Values from experiment

composition & method & melting point [°C] \\
\hline
U0.569Zr0.431Al2 (Fd-3m, MgCu2 type (C15), solidus) & experiment & 1480 \\
Ir (fcc) & experiment & 2443 \\
V6Si5 & experiment & 1670 \\
Li2WO4 & experiment & 740 \\
Na2SO4(H2O)10 (incongruent (peritectic)) & experiment & 32 \\
CeAl11O18 (P63/mmc, magnetoplumbite variant, incongruent, peritectic to Al2O3 + liquid) & experiment & 1919 \\
Li4Si (incongruent) & experiment & 633 \\
K2Si2O5 & experiment & 1015 \\